According to lab measurements, SbOF (M, shortest Sb(III)-F distance, for Sb-F) has a bond length of 1.952 Å.
In the laboratory, W (Im-3m, bcc, for W-W, 293 K) shows a bond length of 2.739 Å.
According to lab measurements, TlI (for Tl-I) has a bond length of 3.34 Å.
In the laboratory, NiCl2(H2O)6 (for Ni-Cl) shows a bond length of 2.38 Å.
In the laboratory, Cu2Ca2Si3O10(H2O)2 (kinoite, Cu(1) site, to O, square-planar bond, for Cu-O) shows a bond length of 1.94 Å.
According to lab measurements, YBa2Cu3O6 (tetragonal, in-plane Cu2-O2 bond, for Cu-O) has a bond length of 1.943 Å.
In the laboratory, Cu0.70TiS2 (R-3m, AgCrSe2 type, for Ti-S) shows a bond length of 2.46 Å.
According to lab measurements, BaBiO3 (C2/m, type 2 polymorph, monoclinic I2/m, Bi2-O2 bond, for Bi-O, 298 K) has a bond length of 2.187 Å.
In the laboratory, SNSb2F11 (P21/c, not corrected for libration, for S-N, 121.5 K) shows a bond length of 1.404 Å.
In the laboratory, NH4Cl (Pm-3m, CsCl type, for NH4-Cl) shows a bond length of 3.35 Å.
According to lab measurements, CsCdCl3 (P63/mmc, shortest Cd-Cl(2) distance, for Cd-Cl) has a bond length of 2.588 Å.
According to lab measurements, Co0.77Gd0.23 (amorphous, film, sputtered; same peak positions assigned across Co-Gd compositions 77-23 and 68-32, for Co-Co) has a bond length of 2.5 Å.
According to lab measurements, La (double hcp, for La-La) has a bond length of 3.742 Å.
In the laboratory, H2O (amorphous, low-density amorphous ice, for O-O) shows a bond length of 2.77 Å.
According to lab measurements, Li7MnN4 (antifluorite superstructure (cP96), Mn(1) site, for Mn-N) has a bond length of 1.91 Å.
In the laboratory, RuSe2 (Pa-3, pyrite, for Se-Se) shows a bond length of 2.4532 Å.
According to lab measurements, RuO2 (metal-metal separation in chain along c, for Ru-Ru) has a bond length of 3.11 Å.
According to lab measurements, Na2ZnCl4(H2O)3 (P31m, for Na-Cl) has a bond length of 2.8 Å.
In the laboratory, La (α, hexagonal, for La-La, 293 K) shows a bond length of 3.74 Å.
According to lab measurements, Cu (fcc, for Cu-Cu, 298 K) has a bond length of 2.6 Å.
According to lab measurements, ScMnSi (P-62m, Fe2P type, for Mn-Mn) has a bond length of 2.66 Å.
According to lab measurements, Fe3(SO4)4(H2O)14 (P-1, roemerite, S(1)-O(4), for S-O) has a bond length of 1.45 Å.
In the laboratory, BeAl2O4 (chrysoberyl, mean of six, octahedral Al(2) site, for Al-O) shows a bond length of 1.938 Å.
In the laboratory, AgMo6Se8 (rhombohedral, intracluster d1, longer Mo-Mo bond in Mo6 octahedron, for Mo-Mo) shows a bond length of 2.776 Å.
According to lab measurements, NiO (for Ni-O) has a bond length of 2.084 Å.
In the laboratory, Pa (Im-3m, bcc, for Pa-Pa, 1443 K) shows a bond length of 3.3 Å.
In the laboratory, Mg0.3Fe0.7SiO3 (ferrohypersthene (orthopyroxene), mean of 6 bonds, M1 site, for (Mg,Fe)-O) shows a bond length of 2.104 Å.
In the laboratory, BaFI (for Ba-F) shows a bond length of 2.694 Å.
According to lab measurements, Dy2(Pt(CN)4)3(H2O)21 (Pbcn, intra-chain Pt-Pt stacking distance, for Pt-Pt) has a bond length of 3.184 Å.
According to lab measurements, Ru (P63/mmc, α, hcp, for Ru-Ru, 293 K) has a bond length of 2.649 Å.
In the laboratory, Sr2CuF6 (P-4b2, powder, Cu(1) site, for Cu-F) shows a bond length of 1.79 Å.
In the laboratory, BaF2 (Fm-3m, fluorite, for Ba-F) shows a bond length of 2.679 Å.